Researchers measured BeO (P63mc, wurtzite) and found that its unit cell is a = 2.68 Å, c = 4.37 Å.
When Ce(TiO3)2 (perovskite) is measured, the unit cell is a = 3.83 Å.
Researchers measured Cs2NaFe(CN)6 and found that its unit cell is a = 10.87 Å, b = 7.709 Å, c = 7.573 Å.
When Ca2NBr (R-3m) is measured, the unit cell is a = 3.717 Å, c = 21.558 Å.
When MnF2 (P42/mnm, rutile) is measured, the unit cell is c = 3.29 Å.
When PbZn2Fe16O27 (P63/mmc) is measured, the unit cell is a = 5.88 Å, c = 32.82 Å.
When BaTiO3 (orthorhombic, 263 K) is measured, the unit cell is a = 5.682 Å, b = 5.669 Å, c = 3.99 Å.
Researchers measured SN (film, β, epitaxial on KCl) and found that its unit cell is a = 4.15 Å.